Task: give the experimental result for RbHSO4 (P21/c, monoclinic).
Answer: density 2.9 g/cm³

Q: What density has been measured for S (alpha, orthorhombic, 293 K)?
A: 2.1 g/cm³.

Task: give the experimental result for Sr(NO3)2 (cubic).
Answer: density 3 g/cm³

Task: give the experimental result for Cs4Sn5S12(H2O)2 (orthorhombic, directly measured density).
Answer: density 3.4 g/cm³

Q: What density has been measured for MnTiO3 (pyrophanite (MnTiO3-I))?
A: 4.5 g/cm³.

Task: give the experimental result for Sm2S3 (orthorhombic).
Answer: density 5.8 g/cm³

Q: What density has been measured for TlV(SO4)2(H2O)12 (alum)?
A: 2.3 g/cm³.

Q: What density has been measured for Pu (Fddd, gamma, face-centered orthorhombic, high-temperature phase, not at room temperature)?
A: 17 g/cm³.

Q: What density has been measured for Na0.3CrS2(H2O) (schöllhornite, measured specific gravity, synthetic)?
A: 2.7 g/cm³.

Q: What density has been measured for Ca2P4O12(H2O)4 (P21/c, monoclinic)?
A: 2.3 g/cm³.

Task: give the experimental result for K3Ta3B2O12 (P-62m).
Answer: density 5.6 g/cm³

Q: What density has been measured for NiAs3 (Im-3, 300 K)?
A: 6.4 g/cm³.

Q: What density has been measured for NaBa4(BN2)3 (cubic, calculated from X-ray cell)?
A: 4.6 g/cm³.

Q: What density has been measured for Ca0.25Sr0.6Ba0.15Fe11.8La0.2O19 (P63/mmc, ceramic, magnetoplumbite)?
A: 5.4 g/cm³.

Task: give the experimental result for Cs2NaLaBr6 (elpasolite, Ce-doped).
Answer: density 3.9 g/cm³

Task: give the experimental result for CrPO4(H2O)6 (triclinic, 287 K).
Answer: density 2.1 g/cm³

Q: What density has been measured for TiH2 (293 K)?
A: 3.9 g/cm³.

Task: give the experimental result for Pb5O8 (tetragonal).
Answer: density 9.5 g/cm³

Q: What density has been measured for XeO2F2 (solid)?
A: 4.1 g/cm³.

Q: What density has been measured for TlAsS2 (P21/c, monoclinic)?
A: 5.5 g/cm³.

Q: What density has been measured for BeO (whisker, given as specific gravity, 298 K)?
A: 3 g/cm³.

Task: give the experimental result for Al4Si2N4O4 (β, calculated from lattice parameters).
Answer: density 3 g/cm³

Q: What density has been measured for Al2SiO5 (kyanite, specific gravity of mineral)?
A: 3.6 g/cm³.

Q: What density has been measured for H2O (P63/mmc, ice I, 273 K)?
A: 0.92 g/cm³.